Values from experiment

Experiments find that Ca3Fe2(SiO4)3 (garnet (andradite), 293 K) has a volume thermal expansion coefficient of 21 10⁻⁶/K.
Experiment gives ZrSiO4 (I41/amd, zircon, 293 to 1293 K) a volume thermal expansion coefficient of 12 10⁻⁶/K.
Experiments find that MoO3 (mean value up to 21 C) has a volume thermal expansion coefficient of 70 10⁻⁶/K.
Experiment gives MgAl2O4 (Fd-3m, spinel, natural spinel, 298 K) a volume thermal expansion coefficient of 21 10⁻⁶/K.
Experiment gives CaO (Fm-3m, lime, 298 to 1473 K) a volume thermal expansion coefficient of 42 10⁻⁶/K.
Experiments find that ZrO2 (monoclinic) has a volume thermal expansion coefficient of 24 10⁻⁶/K.
Experiments find that Al2SiO5 (sillimanite, natural sample, 298 to 1273 K) has a volume thermal expansion coefficient of 15 10⁻⁶/K.
Experiments find that Zr (500 K) has a volume thermal expansion coefficient of 18 10⁻⁶/K.
Experiment gives Fe (293 K) a volume thermal expansion coefficient of 35 10⁻⁶/K.
Experiment gives Ca3Al2(SiO4)3 (garnet, 1073 K) a volume thermal expansion coefficient of 28 10⁻⁶/K.
Experiment gives NaBr (fcc, 300 K) a volume thermal expansion coefficient of 135 10⁻⁶/K.
Experiments find that Ca3Mg(SiO4)2 (merwinite, 300 K) has a volume thermal expansion coefficient of 30 10⁻⁶/K.
Experiment gives Y2O3 (cubic, 298 K) a volume thermal expansion coefficient of 20 10⁻⁶/K.
Experiment gives CaI2 (293 to 423 K) a volume thermal expansion coefficient of 91 10⁻⁶/K.
Experiment gives SiO2 (amorphous, vitreous silica) a volume thermal expansion coefficient of 1.3 10⁻⁶/K.
Experiment gives CdF2 (293 to 423 K) a volume thermal expansion coefficient of 80 10⁻⁶/K.
Experiment gives Sn (I41/amd, β (white tin, tetragonal), 423 K) a volume thermal expansion coefficient of 80 10⁻⁶/K.
Experiment gives CdCO3 (otavite, 293 to 593 K) a volume thermal expansion coefficient of 12 10⁻⁶/K.
Experiments find that Ag (160 K) has a volume thermal expansion coefficient of 50 10⁻⁶/K.
Experiments find that Mg2SiO4 (1200 K) has a volume thermal expansion coefficient of 40 10⁻⁶/K.
Experiments find that LiF (mean over range, 194 to 273 K) has a volume thermal expansion coefficient of 92 10⁻⁶/K.
Experiment gives K0.835Na0.165AlSi3O8 (microcline, 673 K) a volume thermal expansion coefficient of 17 10⁻⁶/K.
Experiments find that PbS has a volume thermal expansion coefficient of 60 10⁻⁶/K.
Experiment gives H2O (ice, 273 K) a volume thermal expansion coefficient of 158 10⁻⁶/K.